Measured properties

Researchers measured Ce (Fm-3m, γ) and found that its bulk modulus is 21 GPa.